Experiments find that SiO2 (amorphous, film, ion implanted, O2 ambient, for As) has a diffusion prefactor D0 of 0.037 cm²/s.
Experiments find that Ti0.92Mn0.08 (β, for Mn, 1103 to 1463 K) has a diffusion prefactor D0 of 0.001 cm²/s.
Experiment gives AgCl (for Br, 577 to 700 K) a diffusion prefactor D0 of 90 cm²/s.
Experiments find that Fe (γ (fcc), for Fe) has a diffusion prefactor D0 of 0.49 cm²/s.
Experiment gives Zr (polycrystal, β, for Cr, 1173 to 1473 K) a diffusion prefactor D0 of 0.0042 cm²/s.
Experiment gives Si (for Bi, 1373 to 1623 K) a diffusion prefactor D0 of 1040 cm²/s.
Experiments find that Zr (β (bcc), self-diffusion, for Zr) has a diffusion prefactor D0 of 8.5e-05 cm²/s.
Experiment gives Tl (polycrystal, β, for Ag, 503 to 583 K) a diffusion prefactor D0 of 0.042 cm²/s.
Experiment gives Si (self-diffusion, total of interstitial and vacancy contributions, for Si) a diffusion prefactor D0 of 560 cm²/s.
Experiment gives NaBr (for Br, 633 to 953 K) a diffusion prefactor D0 of 50 cm²/s.
Experiment gives Al (interdiffusion, 0 to about 2 at.% Cu, for Cu, 775 to 811 K) a diffusion prefactor D0 of 0.18 cm²/s.
Experiment gives KCl (low-temperature range, for Tl, 498 to 823 K) a diffusion prefactor D0 of 2e-08 cm²/s.
Experiments find that Zr (polycrystal, β, second of two listed Arrhenius terms, for Ce, 1153 to 1873 K) has a diffusion prefactor D0 of 42 cm²/s.
Experiments find that Ni (for Cu, 1048 to 1323 K) has a diffusion prefactor D0 of 0.27 cm²/s.
Experiments find that GaAs (for S) has a diffusion prefactor D0 of 4000 cm²/s.
Experiment gives Si (interstitial diffusion, intrinsic Si, average of two data sets, for Co, 1173 to 1373 K) a diffusion prefactor D0 of 0.0042 cm²/s.